Values from experiment

Experiments find that Cu (dilute tritium, for T) has an activation energy of diffusion of 378 meV.